Measured properties

Mn2O3 (Ia-3, bixbyite, 298 K) by measurement -> formation enthalpy -959 kJ/mol
NaO2 (cubic, 298 K) by measurement -> formation enthalpy -260 kJ/mol
TiH2 (from standard enthalpy of decomposition to metal and H2) by measurement -> formation enthalpy -144 kJ/mol
Mg3N2 (298 K) by measurement -> formation enthalpy -481.9 kJ/mol
CuO (tenorite) by measurement -> formation enthalpy -155.6 kJ/mol
Na2O2 (hexagonal, 298 K) by measurement -> formation enthalpy -513.2 kJ/mol
PuBr3 (Cmcm, PuBr3 type) by measurement -> formation enthalpy -787 kJ/mol
Cu2ZnSnSe4 (298 K) by measurement -> formation enthalpy -391.91 kJ/mol
BaBr2 by measurement -> formation enthalpy -750 kJ/mol
Nd2Zr2O7 (298 K) by measurement -> formation enthalpy -4122 kJ/mol
Fe2O3 (298 K) by measurement -> formation enthalpy -825.5 kJ/mol
CuO (298 K) by measurement -> formation enthalpy -156.06 kJ/mol
MgF2 (298 K) by measurement -> formation enthalpy -1123.4 kJ/mol
AgNO2 (298 K) by measurement -> formation enthalpy -45 kJ/mol
Cd3As2 (298 K) by measurement -> formation enthalpy -58.6 kJ/mol
CoSO4 (Pnma, 298 K) by measurement -> formation enthalpy -867.9 kJ/mol
ZnSeO3(H2O) (298 K) by measurement -> formation enthalpy -931.01 kJ/mol
NiO (nonstoichiometric compound, 298 K) by measurement -> formation enthalpy -240.6 kJ/mol
MnBr2 (P-3m1, 298 K) by measurement -> formation enthalpy -379.4 kJ/mol
AlNi3 (α') by measurement -> formation enthalpy -150.8 kJ/mol
NaF (298 K) by measurement -> formation enthalpy -573.6 kJ/mol
SnO2 (P42/mnm, cassiterite, 298 K) by measurement -> formation enthalpy -577.63 kJ/mol
Fe0.95O (wüstite, 298 K) by measurement -> formation enthalpy -266.5 kJ/mol
RbCN (298.15 K) by measurement -> formation enthalpy -117 kJ/mol